Reported measurements

formula	shear modulus (lab-measured) [GPa]
Cu (cubic, 298 K)	45.07
CdSe (polycrystal, 298 K)	15